Measured properties

By experiment, one obtains for Ca(UO2)2(PO4)2(H2O)8 (at 589 nm, autunite, least principal value) a refractive index of 1.6. By experiment, one obtains for Al2SiO4F2 (at 589 nm, topaz, white and blue natural topaz, greatest principal value) a refractive index of 1.6. By experiment, one obtains for BaSe (at 589 nm) a refractive index of 2.3. By experiment, one obtains for Au (at 632.8 nm, 298 K) a refractive index of 0.18. By experiment, one obtains for (CaO)3(Al2O3)(CaCl2)(H2O)10 (at 589 nm, β, in the basal plane) a refractive index of 1.6. Measurements on BaSi2O5 (at 589 nm, β-sanbornite, least principal value) yield a refractive index of 1.6. By experiment, one obtains for NaBr (at 1064 nm) a refractive index of 1.6. By experiment, one obtains for CaTiSiO5 (mean index, visible light) a refractive index of 1.9. By experiment, one obtains for NH4Cl (at 431 nm, α, CsCl type) a refractive index of 1.7. Measurements on Ge (at 10000 nm, approximate, rounded value) yield a refractive index of 4. By experiment, one obtains for Y2O3 (film, at 550 nm, substrate at 523 K) a refractive index of 1.9. Measurements on ZnS (film, at 450 nm) yield a refractive index of 2.5.